Measured properties

By experiment, one obtains for Pd6P a unit cell of a = 5.67 Å, b = 9.44 Å, c = 8.21 Å.

By experiment, one obtains for CaFe2As2 (orthorhombic) a unit cell of c = 11.66 Å.